Reported measurements

According to lab measurements, Li (atomisation enthalpy) has a cohesive energy of 161 kJ/mol.